[lab-measured] Rb (sublimation energy at 25 C, 298 K): cohesive energy = 85.81 kJ/mol
[lab-measured] Os (P63/mmc, hcp, enthalpy of formation of the gas at 298 K, 298 K): cohesive energy = 791 kJ/mol
[lab-measured] Sr (Fm-3m, fcc, sublimation enthalpy): cohesive energy = 165 kJ/mol
[lab-measured] Sn (standard enthalpy of atomization at 25 C, most stable form, 298 K): cohesive energy = 301 kJ/mol